Reported measurements

## Te (hexagonal, 298 K)
Experimental results
hole mobility: 570 cm²/(V s)

## ZnO (film, 5e+18 carriers per cm³, p-type layer, Hall, 77 K)
Experimental results
hole mobility: 22 cm²/(V s)

## InSb (pure material, phonon-limited, 300 K)
Experimental results
hole mobility: 1250 cm²/(V s)

## CuInSe2 (film, p-type sputtered polycrystalline film, grain size 0.1 um)
Experimental results
hole mobility: 0.4 cm²/(V s)

## GaAs0.25Sb0.75 (ceramic, hot pressed, 300 K)
Experimental results
hole mobility: 70 cm²/(V s)

## Cu2O (film, approximate value, polycrystalline film sputtered at 600 C)
Experimental results
hole mobility: 256 cm²/(V s)

## PbS (300 K)
Experimental results
hole mobility: 500 cm²/(V s)

## SiC (F-43m, 3C, 300 K)
Experimental results
hole mobility: 20 cm²/(V s)